Values from experiment

As measured, NaAlSi3O8 (low albite, mean over T1O tetrahedron, Tiburon, for Al-O) is found to have a bond length of 1.74 Å.
As measured, K2MnF5(H2O) (equatorial, Jahn-Teller elongated octahedron, for Mn-F) is found to have a bond length of 1.83 Å.
As measured, CuCl (for Cu-Cl) is found to have a bond length of 2.341 Å.
KNO3 (R-3m, I, for N-O, 424 K) was studied experimentally, and its bond length equals 1.25 Å.
Lu (α, hP2, for Lu-Lu, 298 K) was studied experimentally, and its bond length equals 3.434 Å.
Sm2O2SO4 (C2/c, powder, monoclinic C2/c, shorter of two S-O distances in sulfate, for S-O) was studied experimentally, and its bond length equals 1.5 Å.
As measured, S3N2Cl2 (P21, S1-N2 bond in ring cation, for S-N) is found to have a bond length of 1.543 Å.
As measured, Al2Si2O5(OH)4 (dickite, mean over octahedral Al(1)-O,OH, for Al-O) is found to have a bond length of 1.9 Å.
As measured, SrIrO3 (C2/c, powder, 6H, average in corner-sharing Ir1O6 octahedra, for Ir-O) is found to have a bond length of 2.006 Å.
KCl (for K-Cl) was studied experimentally, and its bond length equals 3.12 Å.
As measured, MgB4O5(OH)4(H2O)7 (P-1, hungchaoite, mean, triangular B, for B-O) is found to have a bond length of 1.37 Å.
LaC2 (I4/mmm, tetragonal, for C-C, 1173 K) was studied experimentally, and its bond length equals 1.26 Å.
As measured, Sb2S3 (stibnite, shortest bond, first Sb site, for Sb-S) is found to have a bond length of 2.52 Å.
As measured, SiO2 (Cc, α-tridymite, Si11 site, mean over SiO4 tetrahedron, for Si-O) is found to have a bond length of 1.597 Å.
Hg3Cl2Se2 (for Hg-Cl) was studied experimentally, and its bond length equals 2.9 Å.
Ba0.97Eu0.03Lu2Si3O10 (P21/m, powder, BaGd2Si3O10 type, average over Si1 tetrahedron, for Si-O, 295 K) was studied experimentally, and its bond length equals 1.57 Å.